- (Mg0.91Fe0.081)2SiO4 (olivine, adiabatic, Hill average of single-crystal constants, 298 K): bulk modulus (measured) 128.09 GPa
- K3C60 (Fm-3m, fcc, cryolite structure): bulk modulus (measured) 28 GPa
- TiN (polycrystal, 298 K): bulk modulus (measured) 270 GPa
- SrO (from single-crystal elastic constants, 80 K): bulk modulus (measured) 87.7 GPa
- OsN2: bulk modulus (measured) 358 GPa
- Mg0.96Fe0.04SiO3 (Pnma, bridgmanite, isothermal): bulk modulus (measured) 253 GPa
- HgSe: bulk modulus (measured) 57.6 GPa
- CsCl (adiabatic, from single-crystal elastic constants, 298 K): bulk modulus (measured) 18.2 GPa
- Fe0.651Ni0.349 (polycrystal, 298 K): bulk modulus (measured) 99.4 GPa
- MgO (Fm-3m, polycrystal, periclase, adiabatic, 298 K): bulk modulus (measured) 162.4 GPa
- TiO2 (P42/mnm, rutile): bulk modulus (measured) 224 GPa
- Au: bulk modulus (measured) 170 GPa
- MgTi2O5 (Cmcm, karrooite (pseudobrookite type), disordered cations, K' fixed at 4): bulk modulus (measured) 158 GPa
- H2O (hexagonal ice, adiabatic, isotropic average, 257 K): bulk modulus (measured) 8.72 GPa
- Pt (Vinet fit, 300 K): bulk modulus (measured) 276.4 GPa
- Fe2SiO4 (olivine, 298 K): bulk modulus (measured) 122.3 GPa
- CaWO4: bulk modulus (measured) 78 GPa
- Ag (silver, adiabatic, 298 K): bulk modulus (measured) 102 GPa
- KAl3Si3O10(OH)2 (powder, muscovite, isothermal): bulk modulus (measured) 61.4 GPa
- C70 (R-3m, rhombohedral (rh), 296 K): bulk modulus (measured) 8.5 GPa
- Cr2AlC: bulk modulus (measured) 166 GPa
- NH4Br (cubic, 298 K): bulk modulus (measured) 17.3 GPa
- La: bulk modulus (measured) 24 GPa
- Pb (isothermal, converted from adiabatic elastic data, 447 K): bulk modulus (measured) 36.96 GPa